Measured properties

compound, source, saturation moment per atom [μB]
"Gd (P63/mmc, hcp, purified sample, 99.99%, 0 K)", measured, 7.55
"DyPt2Al3 (Cmmm, YPt2Al3 type, at 80 kOe, not fully saturated, 3 K)", measured, 0.923
Co2MnAl, measured, 1
"YCo5 (amorphous, per Co atom, extrapolated to 0 K, 0 K)", measured, 1.25
"Fe2.875Cr0.125Al0.5Si0.5 (spontaneous magnetisation at 300 K, 300 K)", measured, 1.05
"Gd (extrapolated to 0 K, 0 K)", measured, 7.55
GdCo3.25Al1.75 (4.2 K), measured, 0.808
CuFe2O4 (cubic spinel), measured, 0.329
"ZrZn2 (polycrystal, zero field, extrapolated from 2-4 T)", measured, 0.0523
"Zn0.7Ge0.3Ni0.6Fe1.4O4 (spinel, 77 K)", measured, 0.413
Mn2VAl (Heusler), measured, 0.485
"Er5Si4 (orthorhombic, possibly incompletely saturated)", measured, 3.4